Values from experiment

formula	piezoelectric coefficient d36 (experimental) [pC/N]
NH4H2PO4 (tetragonal, 298 K)	49
KH2PO4 (293 K)	23